Q: What shear modulus has been measured for Pd77.5Ag6Si16.5 (amorphous, using estimated density, 298 K)?
A: 30.1 GPa.

Q: What shear modulus has been measured for MgAl2O4 (Fd-3m, spinel, natural crystal, isotropic Hashin-Shtrikman average of single-crystal constants, 723 K)?
A: 103.3 GPa.

Q: What shear modulus has been measured for BeO (ceramic, α, hexagonal, 99.5% pure, bulk density 2.90 g/cm3)?
A: 138 GPa.

Q: What shear modulus has been measured for Al (Fm-3m, fcc)?
A: 27 GPa.

Q: What shear modulus has been measured for Ce (Fm-3m, fcc)?
A: 12.3 GPa.

Q: What shear modulus has been measured for H2O (polycrystal, ice, dynamic, at 5-8 Hz, at melting point, 273 K)?
A: 3.3 GPa.

Task: give the experimental result for Ni.
Answer: shear modulus 72 GPa

Task: give the experimental result for Be (polycrystal, 298 K).
Answer: shear modulus 138 GPa

Task: give the experimental result for Si (treated as isotropic solid).
Answer: shear modulus 68.1 GPa

Q: What shear modulus has been measured for Al (polycrystal, 99.99% Al)?
A: 25 GPa.

Q: What shear modulus has been measured for BeO (polycrystal average from single-crystal values, 298 K)?
A: 159 GPa.

Q: What shear modulus has been measured for SiC (ceramic, α, sintered)?
A: 177 GPa.